Experimental results

RuO2 (298 K) by measurement -> formation enthalpy -72.8 kcal/mol
Ba2Fe(CN)6(H2O)6 (298 K) by measurement -> formation enthalpy -567 kcal/mol
MnO by measurement -> formation enthalpy -97 kcal/mol
B2S3 (298 K) by measurement -> formation enthalpy -56.6 kcal/mol
CoP3 (298 K) by measurement -> formation enthalpy -69 kcal/mol
Co(NO3)2(H2O)6 by measurement -> formation enthalpy -529.8 kcal/mol
ZrB2 (reference value adopted for thermochemical estimates) by measurement -> formation enthalpy -76.7 kcal/mol
CdBr2 (298 K) by measurement -> formation enthalpy -75.8 kcal/mol
MnCO3 (MgCO3 type, 298 K) by measurement -> formation enthalpy -213.7 kcal/mol
H3PO4 by measurement -> formation enthalpy -304 kcal/mol
Zn2SiO4 (willemite, 298 K) by measurement -> formation enthalpy -391.9 kcal/mol
Tl2Te (298 K) by measurement -> formation enthalpy -19.2 kcal/mol
CsCl (Pm-3m, cesium chloride structure) by measurement -> formation enthalpy -103 kcal/mol
Sc2(SeO3)3 (amorphous, 298 K) by measurement -> formation enthalpy -660.91 kcal/mol
U3O8 (α, orthorhombic) by measurement -> formation enthalpy -853.5 kcal/mol
EuC2 (298 K) by measurement -> formation enthalpy -15 kcal/mol
ZrC (cubic) by measurement -> formation enthalpy -47.7 kcal/mol
Ca2B2O5 (298 K) by measurement -> formation enthalpy -651.6 kcal/mol
GdAs (Fm-3m, NaCl structure) by measurement -> formation enthalpy -74.4 kcal/mol
GaSb (F-43m, sphalerite, 298 K) by measurement -> formation enthalpy -10 kcal/mol
KMgCl3(H2O)6 by measurement -> formation enthalpy -702 kcal/mol
Al4C3 by measurement -> formation enthalpy -50 kcal/mol
MnP3 (298 K) by measurement -> formation enthalpy -41.6 kcal/mol
ThOF2 by measurement -> formation enthalpy -398.8 kcal/mol